Reported measurements

formula	density (lab-measured) [g/cm³]
MnO (manganosite, 296 K)	5.37
BaCO3 (Pnma, witherite, from specific gravity)	4.3
Fe2(TeO3)3(H2O)2 (P-1, emmonsite, calculated from X-ray cell)	4.719
Tb (hexagonal, 298 K)	8.25
CoGe (C2/m, Ni3Sn4 type)	8.24
Fe (bcc, 293 K)	7.874
Pa (α, tetragonal, 298 K)	15.37
SrAl3(AsO4)(SO4)(OH)6 (R-3m, kemmlitzite, measured specific gravity)	3.63
(PNBr2)3 (orthorhombic)	3.18
ZrO2 (baddeleyite, specific gravity)	5.89
Te (hexagonal, 293 K)	6.235
Fe2Si	7